Reported measurements

| composition | linear thermal expansion coefficient [10⁻⁶/K], experimental |
|---|---|
| Mo (room temperature or 0-100 C mean) | 4.9 |
| LaCo0.5Ti0.5O2.91 (Pnma, ceramic, orthorhombic perovskite, reduced oxygen-deficient phase, measured in 5% H2/95% N2) | 12.63 |
| Si3N4 (ceramic, hot pressed, approximate) | 3.2 |
| SrMoO4 (I41/a, powder, scheelite, along c, 303 K) | 17.03 |
| Gd3Sc2Ga3O12 (Ia-3d, garnet, Cr and Nd co-doped laser crystal) | 7.4 |
| Ar (solid, 10 K) | 40 |
| Al2O3 (ceramic, porosity 0-5%, 293 to 1255 K) | 9 |
| Ge (300 K) | 5.92 |
| SiO2 (quartz (trigonal), along c, 298 K) | 7.81 |
| ZnSe (CVD, Raytheon Raytran, 273 K) | 7.1 |
| La (in the basal plane, 293 K) | 1 |
| KMnF3 (cubic, from smoothed lattice parameters, 192.4 K) | 16 |
| W (293 K) | 4.43 |
| BN (hexagonal, along a) | -2.8 |
| Al2O3 (sapphire, along c) | 6.66 |
| MoS2 (P63/mmc, molybdenite, along c, 300 to 1000 K) | 8.65 |